By experiment, one obtains for Nd0.5Sr0.5MnO3 (charge-ordering gap, below about 150 K, zero magnetic field, vacuum tunneling) a band gap of 0.25 eV. Measurements on In2S3 (film, thin buffer layer) yield a band gap of 2.7 eV.